Experimental results

| composition | refractive index, experimental |
|---|---|
| Mn3B4O9 (at 589 nm, least principal value, 298 K) | 1.6 |
| AlCl3(H2O)6 (at 589 nm, single value) | 1.6 |
| CaMg0.75Al0.5Si1.75O6 (at 589 nm, clinopyroxene, greatest principal value) | 1.7 |
| Si (at 299792 nm, at 1 THz, regular resistivity) | 3.4 |
| SiO2 (amorphous, at 589 nm, standard silica glass) | 1.5 |
| Mg5(CO3)4(OH)2(H2O)4 (P21/c, at 589 nm, hydromagnesite, greatest principal value) | 1.5 |
| Ca5(PO4)3F (at 589 nm, fluorapatite, along c) | 1.6 |
| KH2PO4 (at 546 nm, tetragonal, along c, 298 K) | 1.5 |